compound & method & magnetic order \\
\hline
ZnCr2O4 (spinel, helical, moments in (001) plane, tetragonally distorted below transition) & experiment & antiferromagnetic \\
USb (4 K) & experiment & antiferromagnetic \\
YBa2Cu3O6.1 & experiment & antiferromagnetic \\
LaMnO3 (perovskite, A-type, canted spins) & experiment & antiferromagnetic \\
La2CuO4 (G-type) & experiment & antiferromagnetic \\
Y2Co17 & experiment & ferromagnetic \\
Eu (complex structure) & experiment & antiferromagnetic \\
ErSb & experiment & antiferromagnetic \\